{"formula": "Ge (above 750 C, for Cu)", "source": "experimental", "activation energy of diffusion [eV]": 0.1778}
{"formula": "W (bulk self-diffusion, for W)", "source": "experimental", "activation energy of diffusion [eV]": 6.65}
{"formula": "Si (vacancy contribution to self-diffusion, for Si)", "source": "experimental", "activation energy of diffusion [eV]": 4.86}
{"formula": "SiO2 (amorphous, ion implanted, first of two entries, for As)", "source": "experimental", "activation energy of diffusion [eV]": 4.7}
{"formula": "GaAs (for Ga, 1073 to 1498 K)", "source": "experimental", "activation energy of diffusion [eV]": 4.24}
{"formula": "Cu (for Ni)", "source": "experimental", "activation energy of diffusion [eV]": 2.446}
{"formula": "Ge (for O, 473 K)", "source": "experimental", "activation energy of diffusion [eV]": 2.0685}
{"formula": "Nb (bcc, above 0 C, small H concentration, for H)", "source": "experimental", "activation energy of diffusion [eV]": 0.106}
{"formula": "UN (Fm-3m, NaCl type, for N, 1773 to 2173 K)", "source": "experimental", "activation energy of diffusion [eV]": 2.385}
{"formula": "GaSb (for Zn, 783 to 873 K)", "source": "experimental", "activation energy of diffusion [eV]": 2}
{"formula": "CoO (self-diffusion, oxygen pressure 0.21 atm, for Co)", "source": "experimental", "activation energy of diffusion [eV]": 1.6652}
{"formula": "Si (intrinsic diffusion, for B)", "source": "experimental", "activation energy of diffusion [eV]": 3.87}
{"formula": "Cu (fcc, for Cu)", "source": "experimental", "activation energy of diffusion [eV]": 2.08}
{"formula": "Ge (for Ga)", "source": "experimental", "activation energy of diffusion [eV]": 3}
{"formula": "CdTe (Cd saturated, for Te, 933 to 1173 K)", "source": "experimental", "activation energy of diffusion [eV]": 1.42}
{"formula": "CdS (self-diffusion, S-rich, low Cd pressure, for S)", "source": "experimental", "activation energy of diffusion [eV]": 2.08}
{"formula": "Fe (α, for C)", "source": "experimental", "activation energy of diffusion [eV]": 0.78489}
{"formula": "NaCl (for Mn, 673 to 973 K)", "source": "experimental", "activation energy of diffusion [eV]": 0.675}
{"formula": "Si (for Si)", "source": "experimental", "activation energy of diffusion [eV]": 4.65}
{"formula": "CePO4 (P21/c, monazite, for Pb, 1373 to 1623 K)", "source": "experimental", "activation energy of diffusion [eV]": 6.1355}
{"formula": "InAs (for Se)", "source": "experimental", "activation energy of diffusion [eV]": 2.2}
{"formula": "Li (for Ag)", "source": "experimental", "activation energy of diffusion [eV]": 0.56}
{"formula": "Fe (fcc, for N)", "source": "experimental", "activation energy of diffusion [eV]": 1.5018}
{"formula": "Mg (for Be, 773 to 873 K)", "source": "experimental", "activation energy of diffusion [eV]": 1.6257}